Reported measurements

In the laboratory, AgF (extrapolated to infinite wavelength) shows a refractive index of 1.73.
In the laboratory, FeOOH (at 589 nm, goethite, least principal value) shows a refractive index of 2.26.
According to lab measurements, Gd(BrO3)3(H2O)9 (at 486 nm, hexagonal, along c) has a refractive index of 1.56.
According to lab measurements, LiNbO3 (at 600 nm, grown from stoichiometric melt, Li/Nb about 1.0, along c, 293 K) has a refractive index of 2.2082.
According to lab measurements, Na2Th(SO4)3(H2O)6 (higher of two listed indices) has a refractive index of 1.582.
In the laboratory, Si (near-infrared) shows a refractive index of 3.477.
In the laboratory, GaAs (at 1040 nm) shows a refractive index of 3.488.
In the laboratory, ZrSiO4 (I41/amd, zircon, white light) shows a refractive index of 1.923.
In the laboratory, CaF2 (at 767.8 nm, synthetic, 328 K) shows a refractive index of 1.4305.
In the laboratory, YAlO3 (at 1078.5 nm, orthorhombic perovskite, along a) shows a refractive index of 1.931.
In the laboratory, (PbMg0.3333Nb0.6667O3)0.62(PbTiO3)0.38 (at 1550 nm, tetragonal, along c, 353 K) shows a refractive index of 2.506.
According to lab measurements, Pb5(AsO4)3Cl (at 589 nm, mimetite, in the basal plane) has a refractive index of 2.15.